Reported measurements

compound & method & density [g/cm³] \\
\hline
SnSe (273 K) & experiment & 6.179 \\